compound, source, resistivity [μΩ cm]
"Cu42Zr58 (amorphous, film, sputtered amorphous alloy)", experimental, 172
"Pt0.823Ru0.177 (Pt-10 wt% Ru, 293 K)", experimental, 42
"Er (P63/mmc, hcp, 293 K)", experimental, 86
Tl (372 K), experimental, 24.7
"Hf (hcp, 293 K)", experimental, 33.1
"In (body-centered tetragonal, 273 K)", experimental, 8
Zr55Be35Nb10 (amorphous), experimental, 234
W (2000 K), experimental, 56
Au0.5Pt0.5 (single-phase solid solution), experimental, 42
Mo0.835W0.165 (293 K), experimental, 8.3
Cu (printed as conductivity), experimental, 1.74
"CuCr2Se4 (Fd-3m, spinel, 298 K)", experimental, 100